Laboratory data

compound & method & activation energy of diffusion [eV] \\
\hline
Tl (α, for Tl, along c) & experiment & 0.99304 \\